Experiments find that SiO2 (quartz, X-cut) has a piezoelectric coefficient d11 of -2.3 pC/N.
Experiments find that La3Ga5.5Ta0.5O14 (langatite) has a piezoelectric coefficient d11 of 7.4 pC/N.
Experiment gives Ca3TaGa3Si2O14 (P321, langasite type, 298 K) a piezoelectric coefficient d11 of 4 pC/N.
Experiments find that Se (trigonal) has a piezoelectric coefficient d11 of 41 pC/N.
Experiment gives Sr3TaGa3Si2O14 (langasite type, 298 K) a piezoelectric coefficient d11 of 4.9 pC/N.
Experiment gives Ca3Ga2Ge4O14 a piezoelectric coefficient d11 of 5.38 pC/N.
Experiments find that SiO2 (α-quartz, right-handed, IEEE 1978 convention) has a piezoelectric coefficient d11 of 2.331 pC/N.
Experiments find that GaPO4 (α, 298 K) has a piezoelectric coefficient d11 of 4.5 pC/N.